Reported measurements

## Ca3Al2(SiO4)3 (Ia-3d, grossular garnet, isotropic average from elastic moduli, 1000 K)
Experimental results
transverse speed of sound: 5.259 km/s

## Al (rolled, isotropic)
Experimental results
transverse speed of sound: 3.04 km/s